| Crystal | Band gap (eV) |
|---|---|
| IrSiZr | 0 |
| Cu2MgSiS4 | 3.2 |